composition, source, superconducting temperature [K]
"Hg0.8Tl0.2Ba2Ca2Cu3O8.33 (optimal Tc, nominal oxygen content)", lab-measured, 138
ErNi2B2C (I4/mmm), lab-measured, 11
"Nb3Ga (Pm-3n, A15)", lab-measured, 20.7
"CaOs4P12 (Im-3, filled skutterudite)", lab-measured, 2.5